Experimental results

SiO2 (amorphous) | lab-measured | volume thermal expansion coefficient 1.6 10⁻⁶/K
PbWO4 (I41/a, PbWO4-I, scheelite type, 300 to 450 K) | lab-measured | volume thermal expansion coefficient 52.2 10⁻⁶/K
PbS (galena) | lab-measured | volume thermal expansion coefficient 60 10⁻⁶/K
Pb5(PO4)3Cl (P21/c, β, monoclinic apatite, 1123 to 1173 K) | lab-measured | volume thermal expansion coefficient 87.2 10⁻⁶/K
MgSiO3 (Pnma, perovskite (GdFeO3 type), 298 to 341 K) | lab-measured | volume thermal expansion coefficient 22 10⁻⁶/K
CaS (Fm-3m, B1, 303 to 348 K) | lab-measured | volume thermal expansion coefficient 51 10⁻⁶/K
PdTe2 (P-3m1, powder, Cd(OH)2 type, 293 to 557 K) | lab-measured | volume thermal expansion coefficient 57 10⁻⁶/K
PbI2 (293 to 423 K) | lab-measured | volume thermal expansion coefficient 108 10⁻⁶/K
FeSb2 (read from graph, 300 K) | lab-measured | volume thermal expansion coefficient 61 10⁻⁶/K
SiO2 (β-quartz, 1473 to 1673 K) | lab-measured | volume thermal expansion coefficient -4.4 10⁻⁶/K
Ca3Al2(SiO4)3 (grossular garnet, 1300 K) | lab-measured | volume thermal expansion coefficient 30 10⁻⁶/K
Na0.99Ca0.01Al1.01Si2.99O8 (plagioclase, 293 K) | lab-measured | volume thermal expansion coefficient 18 10⁻⁶/K
Y | lab-measured | volume thermal expansion coefficient 31.7 10⁻⁶/K
Rh (298 K) | lab-measured | volume thermal expansion coefficient 25.2 10⁻⁶/K
CsBr (Pm-3m, bcc, 300 K) | lab-measured | volume thermal expansion coefficient 138 10⁻⁶/K
Ca3Al2Si3O12 (Ia-3d, grossular, 298 to 948 K) | lab-measured | volume thermal expansion coefficient 26.9 10⁻⁶/K
Hf (298 K) | lab-measured | volume thermal expansion coefficient 18 10⁻⁶/K
Na0.05Ca0.95Al1.95Si2.05O8 (plagioclase, 1073 K) | lab-measured | volume thermal expansion coefficient 20 10⁻⁶/K
Pb (500 K) | lab-measured | volume thermal expansion coefficient 96 10⁻⁶/K
Fe2SiO4 (Pnma, olivine) | lab-measured | volume thermal expansion coefficient 32 10⁻⁶/K
SnI4 (194 to 273 K) | lab-measured | volume thermal expansion coefficient 300 10⁻⁶/K
Zr (P63/mmc, α, hcp (A3), Hf content below 0.01%, 873 K) | lab-measured | volume thermal expansion coefficient 28.46 10⁻⁶/K
SiO2 (β-quartz, 1000 K) | lab-measured | volume thermal expansion coefficient -3 10⁻⁶/K
Sr5(PO4)3F | lab-measured | volume thermal expansion coefficient 27.3 10⁻⁶/K